Laboratory data

In the laboratory, MgO (periclase, 1600 K) shows a linear thermal expansion coefficient of 16.5 10⁻⁶/K.
According to lab measurements, Ta2N (approximate, 294 to 1270 K) has a linear thermal expansion coefficient of 5.2 10⁻⁶/K.